Laboratory data

According to lab measurements, CsCl has a static permittivity of 6.83. According to lab measurements, SrTiO3 (ceramic, microwave frequency) has a static permittivity of 270. In the laboratory, Ca0.64La0.36Ti0.64Ga0.36O3 (ceramic, microwave frequency) shows a static permittivity of 46.5. According to lab measurements, C (Fd-3m, diamond, at 1 GHz) has a static permittivity of 5.68. In the laboratory, NH4H2PO4 (clamped (constant strain), along c) shows a static permittivity of 15. According to lab measurements, Ba4(Sm0.2Nd0.8)9.333Ti18O54 (ceramic, at 3.9 GHz) has a static permittivity of 85. In the laboratory, TiO2 (P42/mnm, film, rutile, 20-200 nm ECR-CVD film on silicon) shows a static permittivity of 60. In the laboratory, BaZr0.2Ti0.8O3 (film, perovskite, zero field, low frequency, polycrystalline film on Pt/Ti/SiO2/Si, 298 K) shows a static permittivity of 641.